What is the band gap of CoSbS? It is 0.69 eV.

Li₂CoSnS₄ exhibits a band gap of 2.42 eV.